Experiments find that Cu0.5Ti0.5 (amorphous, melt-spun ribbon, from low-temperature T^3 term, calorimetric) has a Debye temperature of 326 K.
Experiments find that Hf (fit at T near theta/2, calorimetric) has a Debye temperature of 195 K.